Laboratory data

Researchers measured Si3N4 (ceramic, 10 kg load, sintered with 6 wt% Y2O3 and 2 wt% Al2O3, 298 K) and found that its Vickers hardness is 15 GPa.